Laboratory data

When SnO2 (P42/mnm, at 589 nm, cassiterite, least principal value) is measured, the refractive index is 1.996.
Researchers measured CdS (at 10000 nm, along c) and found that its refractive index is 2.3.
When MgSO4(H2O)7 (at 589 nm, epsomite) is measured, the refractive index is 1.46.
When Cu (at 365 nm) is measured, the refractive index is 1.27.
When Be2SiO4 (R-3, at 643 nm, phenakite, relative to air, in the basal plane) is measured, the refractive index is 1.6515.
Researchers measured Fe3Al2(SiO4)3 (at 589 nm, garnet) and found that its refractive index is 1.83.
Researchers measured RbTiOAsO4 (at 632.8 nm, greatest principal value, 293 K) and found that its refractive index is 1.9185.
When MnWO4 (at 852.1 nm, middle principal value) is measured, the refractive index is 2.195.
When Mg2B8O14(H2O)5 (at 589 nm, halurgite, monoclinic, biaxial crystal) is measured, the refractive index is 1.545.
When AgBr (high-frequency electronic limit, n infinity) is measured, the refractive index is 2.166.
Researchers measured Rb2Pt(CN)4(H2O)3 (at 589 nm, greatest principal value) and found that its refractive index is 1.696.
Researchers measured Sb2O3 (Fd-3m, at 589 nm, senarmontite) and found that its refractive index is 2.08.
When Cs2Mg(SO4)2(H2O)6 (at 486.1 nm, monoclinic Tutton's salt, greatest principal value) is measured, the refractive index is 1.497.
Researchers measured PbCuCl2(OH)2 (at 589 nm, percylite) and found that its refractive index is 2.05.
When CuGaSe2 (at 2000 nm, tetragonal, in the basal plane) is measured, the refractive index is 2.743.
Researchers measured Be3Al2Si6O18 (at 589 nm, beryl, yellow variety, along c) and found that its refractive index is 1.57.
Researchers measured CaCO3 (at 200 nm, in the basal plane) and found that its refractive index is 1.9028.
When SiO2 (amorphous, film, plasma-deposited, contains 2-9 at.% H) is measured, the refractive index is 1.47.
Researchers measured K2(UO2)2V2O8(H2O)3 (at 589 nm, carnotite, middle principal value) and found that its refractive index is 1.895.
When Fe (at 406 nm, 45° angle of incidence, magneto-optic measurement, 298 K) is measured, the refractive index is 1.8.
Researchers measured As40S10Se50 (amorphous, at 1550 nm) and found that its refractive index is 2.76.
When ZnO (typical value, in the basal plane) is measured, the refractive index is 1.94.
Researchers measured Ca10(PO4)6(OH)2 (at 589 nm, monoclinic hydroxyapatite, converted from chlorapatite in steam, 0.4 wt% residual Cl, twinned, along c) and found that its refractive index is 1.6445.
When Ca0.4Fe1.6Si2O6 (at 589 nm, clinopyroxene, greatest principal value) is measured, the refractive index is 1.776.